Measured properties

composition, source, effective paramagnetic moment [μB]
"ReF5 (from susceptibility at T, no Weiss correction, for Re, 295 K)", measured, 1.41
"NaO2 (I, per O2- ion, Curie-Weiss fit, for O)", measured, 1.97
"DyFe4P12 (Im-3, filled skutterudite, for Dy)", measured, 10.7
CeCu2Sn2 (for Ce), measured, 2.49
"K5V3F14 (fit over 60-190 K, for V)", measured, 2.77
"Eu2(SO4)3 (temperature-dependent effective moment at T, not Curie-Weiss fit, for Eu, 470 K)", measured, 3.89
Ho0.75Pr0.25Al2 (average over both rare-earth atoms), measured, 9.31
HoRh2Ge2 (for Ho), measured, 10.8
"GaV5Se9 (powder, for V)", measured, 0.62
"PuF3 (from 1/chi versus T, 20 to 100 K, for Pu)", measured, 1.15
"Yb0.9Ir4Sb10.2Sn1.8 (Im-3, filled skutterudite, low-temperature fit, for Yb)", measured, 2.71
GdCu2Si2 (for Gd), measured, 8.03
"Sm2O3 (from room-temperature susceptibility, Curie law without Weiss constant, for Sm, 298 K)", measured, 1.57
"K2ReCl6 (effective moment at 300 K, for Re, 300 K)", measured, 3.25
"Ba3(CoF6)2 (Curie-Weiss, for Co)", measured, 5.27
"UGe2 (Cmcm, ZrSi2 type, for U)", measured, 3.03